Measured properties

- TiO2 (373 K): thermal conductivity (measured) 6.7 W/(m K)
- Sb2Te3 (module leg made from commercial powder, 293 K): thermal conductivity (measured) 0.8 W/(m K)
- AlN (film, 134 nm film, 83% N2/Ar, interface resistance separated): thermal conductivity (measured) 7.63 W/(m K)
- Zr (373 K): thermal conductivity (measured) 21 W/(m K)
- Cu (natural crystal, 273.15 K): thermal conductivity (measured) 410 W/(m K)
- LiF (Fm-3m, NaCl structure, 298 K): thermal conductivity (measured) 14.2 W/(m K)
- LaF3 (P-3c1, hexagonal, along a): thermal conductivity (measured) 5.1 W/(m K)
- BeO (ceramic, approximate, bulk density 2.85 g/cm3, 293 K): thermal conductivity (measured) 201 W/(m K)
- Pt (1273 K): thermal conductivity (measured) 87.9 W/(m K)
- Si3N4: thermal conductivity (measured) 30.1 W/(m K)
- Al2O3 (ceramic, sample density 3.8 g/cm3, approximate, 2073 K): thermal conductivity (measured) 7.4 W/(m K)
- Cu0.686Zn0.314 (approximate, alloy composition given in wt%, 194 K): thermal conductivity (measured) 92 W/(m K)
- SiO2 (amorphous, 80 K): thermal conductivity (measured) 0.5 W/(m K)
- SiO2 (low-quartz, average over crystal directions, 298 K): thermal conductivity (measured) 7.6 W/(m K)
- U (Cmcm, α, 343 K): thermal conductivity (measured) 29.7 W/(m K)
- Ba8Ga16Ge30 (Pm-3n, Type I clathrate, n-type, Czochralski-grown ingot, 900 K): thermal conductivity (measured) 1.25 W/(m K)
- SiC (single crystal or low-porosity sintered, 1273 K): thermal conductivity (measured) 80.3 W/(m K)
- VC (cubic face-centered): thermal conductivity (measured) 39.3 W/(m K)
- NbBe12 (polycrystal, 1366 K): thermal conductivity (measured) 31.5 W/(m K)
- AlP (zincblende, 298 K): thermal conductivity (measured) 90 W/(m K)
- BeO (hexagonal, 250 K): thermal conductivity (measured) 420 W/(m K)
- ZrO2 (ceramic, typical engineering ceramic): thermal conductivity (measured) 3 W/(m K)
- Sn19.3Cu2.7Zn2P20.9I8 (Pm-3n, type-I clathrate, 300 K): thermal conductivity (measured) 0.66 W/(m K)
- Fe2O3 (hematite, 1073 K): thermal conductivity (measured) 3 W/(m K)